{"formula": "Ni (Fm-3m, fcc)", "source": "measured", "transverse speed of sound [m/s]": 3080}
{"formula": "(Mg0.85Fe0.11)2SiH0.16O4 (Fd-3m, ringwoodite, isotropic aggregate from single-crystal constants, hydrous, 298 K)", "source": "measured", "transverse speed of sound [m/s]": 5317}
{"formula": "Mg1.7Fe0.22SiH0.16O4 (Fd-3m, hydrous ringwoodite, aggregate average from single-crystal stiffnesses, 298 K)", "source": "measured", "transverse speed of sound [m/s]": 5317}
{"formula": "Zn (P63/mmc, polycrystal, hcp)", "source": "measured", "transverse speed of sound [m/s]": 2353}
{"formula": "H2O (ice)", "source": "measured", "transverse speed of sound [m/s]": 1949}
{"formula": "Zn4Si2O7(OH)2(H2O) (hemimorphite, single observed shear mode, near a-b plane; along = direction cosines, along [-0.294,0.956,-0.005], 298 K)", "source": "measured", "transverse speed of sound [m/s]": 2618}
{"formula": "Pb (rolled)", "source": "measured", "transverse speed of sound [m/s]": 700}
{"formula": "Zn", "source": "measured", "transverse speed of sound [m/s]": 2400}
{"formula": "Pb (Fm-3m, fcc, 293 K)", "source": "measured", "transverse speed of sound [m/s]": 710}
{"formula": "TeO2 (paratellurite, polarised [010], from elastic constants and density, along [100])", "source": "measured", "transverse speed of sound [m/s]": 3317}
{"formula": "Ca (Fm-3m, fcc (A1), 348 K)", "source": "measured", "transverse speed of sound [m/s]": 2210}
{"formula": "Al2O3 (ceramic, sample density 3.80 g/cm3)", "source": "measured", "transverse speed of sound [m/s]": 6360}
{"formula": "Zr(Mo0.5Fe0.5)2 (P63/mmc, polycrystal, C14 Laves, 0.8% porosity)", "source": "measured", "transverse speed of sound [m/s]": 2608}
{"formula": "Zn4Si2O7(OH)2(H2O) (hemimorphite, single observed shear mode, near a-c plane; along = direction cosines, along [0.936,-0.005,-0.352], 298 K)", "source": "measured", "transverse speed of sound [m/s]": 3130}
{"formula": "TeO2 (P41212, paratellurite, polarized [010]; from elastic constants, along [100])", "source": "measured", "transverse speed of sound [m/s]": 3317}
{"formula": "AlN (P63mc, film, wurtzite)", "source": "measured", "transverse speed of sound [m/s]": 6090}